Experimental results

Q: What breakdown field has been measured for Si (high-resistivity silicon)?
A: 0.3 MV/cm.

Q: What breakdown field has been measured for RbI (d.c., 298 K)?
A: 0.49 MV/cm.

Task: give the experimental result for Al2O3 (film, reactively RF sputtered).
Answer: breakdown field 4.5 MV/cm

Task: give the experimental result for SiO2 (amorphous, film, mean, plasma oxide on c-Si, after post-metallization anneal).
Answer: breakdown field 5.3 MV/cm

Task: give the experimental result for Al2O3 (film).
Answer: breakdown field 23 MV/cm

Task: give the experimental result for Si (doping 1e17 cm-3).
Answer: breakdown field 0.3 MV/cm

Q: What breakdown field has been measured for SiC (4H, maximum reported value, 300 K)?
A: 5 MV/cm.

Task: give the experimental result for Al2O3 (film, PE-ALD film on bare 4H-SiC, 298 K).
Answer: breakdown field 5.7 MV/cm

Q: What breakdown field has been measured for CaCu3Ti4O12 (ceramic, undoped, limited by grain-boundary barriers, depends on grain size)?
A: 0.0013 MV/cm.

Task: give the experimental result for LiF (possibly large error, along [100], 298 K).
Answer: breakdown field 3.1 MV/cm

Q: What breakdown field has been measured for Ga0.47In0.53As (approximate, 300 K)?
A: 0.2 MV/cm.

Task: give the experimental result for Sc2O3 (film, at 5 mA/cm2, low-temperature MBE film on n-GaN).
Answer: breakdown field 1.5 MV/cm

Task: give the experimental result for GaAs (avalanche, doping about 1e16 cm-3, 298 K).
Answer: breakdown field 0.42 MV/cm

Task: give the experimental result for SiC (P63mc, film, 1e+18 carriers per cm³, 6H, n-type epilayer, Au Schottky diode without edge termination, lowered by field crowding at contact edge).
Answer: breakdown field 4 MV/cm

Task: give the experimental result for Si (approximate, doping 1e16 cm-3, 298 K).
Answer: breakdown field 0.25 MV/cm

Q: What breakdown field has been measured for SiO2 (amorphous, fused silica, AC at 100 Hz)?
A: 0.36 MV/cm.

Task: give the experimental result for Si (approximate critical field).
Answer: breakdown field 0.2 MV/cm

Task: give the experimental result for TiO2 (film, reactively sputtered, 100-200 nm thick).
Answer: breakdown field 0.24 MV/cm

Task: give the experimental result for BeO (99.5% pure).
Answer: breakdown field 0.102 MV/cm

Task: give the experimental result for SiO2 (amorphous, film, 30-100 A film grown by rapid thermal oxidation in O2, poly-Si gate).
Answer: breakdown field 14.9 MV/cm

Task: give the experimental result for Ta2O5 (amorphous, film, anodic).
Answer: breakdown field 6 MV/cm

Task: give the experimental result for SrTiO3 (dc, 298 K).
Answer: breakdown field 0.414 MV/cm

Task: give the experimental result for ZnS (film, evaporated).
Answer: breakdown field 0.2 MV/cm

Q: What breakdown field has been measured for HfO2 (film, gate dielectric, approximate)?
A: 6 MV/cm.

Task: give the experimental result for SiO2 (amorphous, film, approximate, thin tunnel oxide on silicon).
Answer: breakdown field 10 MV/cm

Q: What breakdown field has been measured for AlN (ceramic, AC)?
A: 0.14 MV/cm.

Task: give the experimental result for SiC (intrinsic material, 298 K).
Answer: breakdown field 3 MV/cm

Task: give the experimental result for PbZrO3 (0.016 cm thick, 0% porosity).
Answer: breakdown field 0.08 MV/cm

Q: What breakdown field has been measured for Ta2O5 (amorphous, film)?
A: 2 MV/cm.

Task: give the experimental result for GaP.
Answer: breakdown field 1 MV/cm

Q: What breakdown field has been measured for KCl (mean of 25 specimens, annealed then plastically deformed, 293 K)?
A: 1.24 MV/cm.

Task: give the experimental result for BaTiO3 (film, evaporated film).
Answer: breakdown field 0.35 MV/cm